Measured properties

Measurements on Ba4(Sm0.4Nd0.6)9.33Ti18O54 (ceramic, at 4 GHz) yield a static permittivity of 83.4.

Measurements on Pb(Zr0.95Ti0.05)O3 (R3c, ceramic, rhombohedral R3c, poled, at 1 kHz, doped with about 2% Nb, 298 K) yield a static permittivity of 295.

By experiment, one obtains for BaSr4Ta4O15 (ceramic, at 5.34 GHz) a static permittivity of 31.7.

Measurements on Li2GeO3 yield a static permittivity of 9.5.

Measurements on CaCO3 (calcite, along c) yield a static permittivity of 7.56.

Measurements on Ca3SnSi2O9 (ceramic, microwave frequency, sintered at 1400 C) yield a static permittivity of 8.4.

Measurements on Ba2Ti9O20 (ceramic, microwave frequency, sintered 1350 C/3 h) yield a static permittivity of 39.

Measurements on Si (high resistivity) yield a static permittivity of 11.9.